Laboratory data

Researchers measured Al2O3 (at 4000 nm, sapphire, along c) and found that its refractive index is 1.667.
Researchers measured AgI (P63mc, wurtzite) and found that its refractive index is 2.22.
When VO(OH)2 (at 589 nm, duttonite, least principal value) is measured, the refractive index is 1.81.
When SiO2 (amorphous, film, evaporated optical coating) is measured, the refractive index is 1.45.
When BaTiO3 (at 546 nm, in the basal plane) is measured, the refractive index is 2.437.
Researchers measured ZnO (film, at 632.8 nm, sputtered epitaxial film on sapphire) and found that its refractive index is 1.98.
When Zn0.5Mg0.5Ga2O4 (at 300 nm, spinel) is measured, the refractive index is 2.013.
When NaAlSi2O6 (C2/c, at 589 nm, jadeite, middle principal value) is measured, the refractive index is 1.659.
When H2O (at 404.6 nm, ice, relative to vacuum, along c, 270 K) is measured, the refractive index is 1.3198.
When LiTaO3 (at 600 nm, rhombohedral perovskite, in the basal plane, 298 K) is measured, the refractive index is 2.183.
When Ag3AsS3 (at 589 nm, proustite, greatest principal value) is measured, the refractive index is 3.084.
Researchers measured NaBeSi3O7(OH) (at 589 nm, eudidymite, greatest principal value) and found that its refractive index is 1.551.